Measured properties

Experiments find that CsCl has a bulk modulus of 17.4 GPa.